composition, source, density [g/cm³]
"NaAl(SO4)2(H2O)6 (P21/c, tamarugite, measured specific gravity)", measured, 2.1
"Sr2ZnGe2OS6 (tetragonal, calculated from X-ray cell)", measured, 3.6